Experimental results

As8S9 (P2/c, at 625 nm, alacranite, R1, lower of two polarisations) was studied experimentally, and its reflectance equals 13.6 %. As measured, Ni11As8 (P41212, at 640 nm, maucherite, R1, lower reflectance of anisotropic section) is found to have a reflectance of 53.8 %. Bi4S3 (R-3m, at 580 nm, ikunolite, R2, polished section, natural mineral with some Se) was studied experimentally, and its reflectance equals 49 %. As measured, Ag4SeS (at 400 nm, aguilarite, in air, unpolarised, mean of natural mineral) is found to have a reflectance of 34.8 %. Al (at 600 nm, approximate value, normal incidence, light near 5e14 Hz) was studied experimentally, and its reflectance equals 92 %. AgPb4Sb4S10 (at 640 nm, zoubekite, R1, anisotropic section) was studied experimentally, and its reflectance equals 35.6 %. As measured, Hg3(CO3)(OH)(H2O)2 (Pbca, at 546 nm, peterbaylissite, R1, lower of two polarised values, in air) is found to have a reflectance of 10.95 %. CuFeS2 (I-42d, at 400 nm, chalcopyrite, R2, higher of two polarisations) was studied experimentally, and its reflectance equals 14.8 %. FeSbS (P21/c, at 580 nm, gudmundite, R1, lower of two polarisations, natural mineral) was studied experimentally, and its reflectance equals 50.8 %. Ni11As8 (P41212, at 700 nm, maucherite, R2, higher reflectance of anisotropic section) was studied experimentally, and its reflectance equals 59.3 %. Ag (at 589.3 nm, derived from measured optical constants) was studied experimentally, and its reflectance equals 95 %. Cu5Se4 (at 640 nm, athabascaite, R1, minimum for polarised light) was studied experimentally, and its reflectance equals 15 %. Al (film, at 600 nm, evaporated in ultrahigh vacuum, unoxidized, 298 K) was studied experimentally, and its reflectance equals 91.17 %. As measured, Ag3CuS2 (I41/amd, at 640 nm, jalpaite, R1, lower of two polarised values) is found to have a reflectance of 29 %. As measured, PbSb2S4 (at 650 nm, zinkenite, in air; composition reported between PbSb2S4 and Pb6Sb14S27, in the basal plane) is found to have a reflectance of 35.1 %. As measured, PbS (at 413.3 nm) is found to have a reflectance of 53 %.